Laboratory data

formula	temperature slope of the gap (lab-measured) [meV/K]
GaAs (at Gamma)	-0.5
Ga0.75In0.25Sb (polycrystal, optical, 100 to 800 K)	-0.36
Si (200 to 350 K)	-0.24
Si (crystalline silicon, linear fit around 300 K, 300 K)	-0.27